Values from experiment

HgS (cinnabar, specific gravity of mineral) | experimental | density 8.05 g/cm³